Experiments find that ZrO2 (powder, tetragonal, Zr 3d3/2, for Zr) has a core-level binding energy of 184.8 eV. Experiment gives Ba (5s, for Ba) a core-level binding energy of 30.1 eV.